According to lab measurements, O3 (solid) has a melting point of 80.5 K.
According to lab measurements, CaMgSi2O6 (monoclinic) has a melting point of 1665 K.
In the laboratory, CuInSe2 shows a melting point of 1250 K.
According to lab measurements, W (Im-3m, bcc) has a melting point of 3660 K.